Laboratory data

[experimental] Na2MoO4: melting point = 688 °C